Laboratory data

composition	transverse speed of sound (lab-measured) [km/s]
CdF2 (Fm-3m, fluorite, Hill average of single-crystal constants, 295 K)	2.26
Th (polycrystal, 293 K)	1.56
Na0.44Ca0.56Al1.56Si2.44O8 (plagioclase, displacement along [100], along [010])	3.65
Pb (quasi-isotropic, 298 K)	0.85
LiBr (Fm-3m, rock salt, Hill average of single-crystal elastic constants, 300 K)	2.059
(Mn0.02Fe0.64Mg0.23Ca0.11)3Al2Si3O12 (Ia-3d, garnet, displacement along [001], along [100])	4.82
CaMgSi2O6 (diopside, displacement along [001], along [100])	4.1
Na0.44Ca0.56Al1.56Si2.44O8 (plagioclase, displacement along [001], along [100])	3.5
Cu	2.32
NaI (polarized along [1-10], along [110], 293 K)	1.73
InP (F-43m, zincblende, along [100])	3.04
GaAs (F-43m, zincblende, faster shear mode, along [110], 298 K)	3.34
SiO2 (quartz, quasi-shear, polarised along [010], along [100], 293 K)	3.2978
NaBi(MoO4)2 (scheelite type, polarised along [001], along [100])	2.1
Sn (isotropic)	1.7
CaSO4 (polycrystal, anhydrite, pore-free evaporite rock, mean value)	3.47